Reported measurements

Q: What linear thermal expansion coefficient has been measured for BaB2Si2O8 (powder, maleevite, along c, 303 to 1173 K)?
A: 5.1 10⁻⁶/K.

Q: What linear thermal expansion coefficient has been measured for Al2O3 (R-3c, ceramic, α, 99.9% pure, grain size 15-45 um, 298 to 1273 K)?
A: 8.3 10⁻⁶/K.